Reported measurements

- Tm (hexagonal, 293 K): density (measured) 9.33 g/cm³